formula & method & static permittivity \\
\hline
K3Li2Nb5O15 (in the basal plane, 303 K) & experiment & 309 \\
C (diamond, substrate material) & experiment & 5.7 \\
Bi4Ti3O12 (ceramic, at 100 kHz) & experiment & 130 \\
ZnS (film, evaporated film capacitor) & experiment & 8.2 \\
Ge (intrinsic) & experiment & 16 \\
Si (Fd-3m, diamond, clamped, 298 K) & experiment & 11.9 \\
LiTaO3 (component along modulating field, 298 K) & experiment & 43 \\
Ca0.73Nd0.27Ti0.73Al0.27O3 (ceramic, microwave frequency) & experiment & 45 \\
CaTi0.6Al0.2Ta0.2O3 (ceramic, at 8 GHz) & experiment & 52 \\
KNbO3 (orthorhombic, eps11, unclamped, along a, 298 K) & experiment & 160 \\
SiO2 (quartz, at about 100 MHz, along c) & experiment & 4.6 \\
Al2O3 (ceramic, 99.5% purity, at 10 MHz, 773 K) & experiment & 10.2 \\
Li2B4O7 ((110)-cut <001>-propagation SAW substrate) & experiment & 9.5 \\
Al2O3 (ceramic, 99.5% alumina) & experiment & 10 \\
HgS (synthetic crystal, along c, 300 K) & experiment & 23.5 \\
HfO2 (film, thicker ALD film) & experiment & 16 \\
ZnO (P63mc, wurtzite) & experiment & 9 \\
Ca0.99Mg0.01SiO3 (ceramic, at microwave frequency) & experiment & 6.5 \\
TiO2 (P42/mnm, rutile, along c, 1000 K) & experiment & 97 \\
Al2O3 (ceramic, at 1 MHz) & experiment & 9.4 \\
NH4H2PO4 (tetragonal, point group -42m, clamped, in the basal plane) & experiment & 58 \\
Ca0.5Sr0.5Ti0.5(Mg0.3333Nb0.6667)0.5O3 (ceramic, at microwave frequency) & experiment & 60 \\
HgSe & experiment & 25.6 \\
MnWO4 (component 11, at 5 to 500 kHz, 298 K) & experiment & 19.3 \\